Table 7. Band gap of some solids
Material	E_g (eV)
AgIn(WO4)2	3.12
AgTlTe2	0.6